Experiment gives BaTiO3 a piezoelectric coefficient e33 of 18.6 C/m².

Experiment gives ZnO (P63mc, wurtzite) a piezoelectric coefficient e33 of 1.14 C/m².